compound, source, defect level above the valence band [eV]
"CdSe (donor (0/+), substitutional on cation site, for Co)", lab-measured, 0.22
"Si (acceptor, substitutional, implanted in n-Si, annealed 500 C, for B)", lab-measured, 0.055
"C (diamond, acceptor, natural type IIb diamond, for B)", lab-measured, 0.368
"C (Fd-3m, diamond, acceptor, substitutional, boron below 8e20 cm-3, for B)", lab-measured, 0.38